{"formula": "Lu2Fe3Si5 (tP40 (Fe3Sc2Si5 type))", "source": "experimental", "superconducting temperature [K]": 6.1}